Measurements on LiYF4 (tetragonal, along a) yield a linear thermal expansion coefficient of 13.3 10⁻⁶/K.

By experiment, one obtains for Al2O3 (mean value) a linear thermal expansion coefficient of 8.8 10⁻⁶/K.

By experiment, one obtains for InP (F-43m, zincblende) a linear thermal expansion coefficient of 4.56 10⁻⁶/K.

Measurements on UO2 (face-centered cubic, 673 to 1673 K) yield a linear thermal expansion coefficient of 10.1 10⁻⁶/K.

Measurements on Al2O3 (ceramic, 293 to 473 K) yield a linear thermal expansion coefficient of 6.7 10⁻⁶/K.

By experiment, one obtains for MoSi2 (I4/mmm, C11b, along c, 300 K) a linear thermal expansion coefficient of 9.4 10⁻⁶/K.

By experiment, one obtains for Al6Si2O13 (mullite, 71.2% Al2O3, 28.6% SiO2, along b, 573 to 1173 K) a linear thermal expansion coefficient of 7 10⁻⁶/K.

By experiment, one obtains for Mo (800 K) a linear thermal expansion coefficient of 6.2 10⁻⁶/K.

By experiment, one obtains for Al2O3 (ceramic, 99.6% alumina) a linear thermal expansion coefficient of 6.5 10⁻⁶/K.

By experiment, one obtains for Bi2V0.9Ti0.1O5.5 (oxygen-deficient (5.5-δ), range spans phase transitions, 298 to 1073 K) a linear thermal expansion coefficient of 10.12 10⁻⁶/K.

By experiment, one obtains for Sb (polycrystal, recommended, averaged from single-crystal data, 800 K) a linear thermal expansion coefficient of 11.7 10⁻⁶/K.

By experiment, one obtains for LiB3O5 (along c, 273 K) a linear thermal expansion coefficient of -95.4 10⁻⁶/K.

By experiment, one obtains for B (filament) a linear thermal expansion coefficient of 6.3 10⁻⁶/K.

By experiment, one obtains for Al2SiO5 (kyanite, along b, 298 to 1073 K) a linear thermal expansion coefficient of 6.6 10⁻⁶/K.

Measurements on Pr (273 to 373 K) yield a linear thermal expansion coefficient of 5.4 10⁻⁶/K.

Measurements on W (773 K) yield a linear thermal expansion coefficient of 4.6 10⁻⁶/K.